Experimental results

composition	isomer shift (measured) [mm/s]
Fe20Si13O44(OH)11 (deerite, relative to Fe metal; site B, octahedral Fe3+, for Fe, 298 K)	0.45
Mg5.7Fe1.3Si8O22(OH)2 (amphibole, relative to Fe; octahedral Fe2+, area fraction 0.93, for Fe, 298 K)	1.13
Te (relative to I-125 in Cu source, for Te)	0.78
FeHf2H3 (Fd-3m, Ti2Ni type, relative to alpha-Fe, for Fe, 298 K)	0.285
YbPb3 (relative to YbAl2, for Yb, 4.2 K)	-0.12
Na2Fe(CN)5NO(H2O)2 (relative to metallic Fe, for Fe, 298 K)	-0.258
TeI (polycrystal, α, bridging iodine site, relative to ZnTe, for I, 4.2 K)	0.11
Fe20Sb16O48S4 (apuanite, Fe3+, relative to metallic iron at 298 K, for Fe, 298 K)	0.32
Nb (dilute 181Ta impurity in host metal (181W source), relative to Ta metal absorber, for Ta, 298 K)	-15.26
TeF4 (against 125I in Cu source, for Te, 82 K)	0.4
Fe9(PO4)O8 (Fe(4) octahedral Fe(II), first doublet, relative to α-iron, fit model II, for Fe, 292 K)	1.16
Ru(NH3)5(CO)Br2 (relative to Ru metal at 4.2 K, for Ru, 4.2 K)	-0.54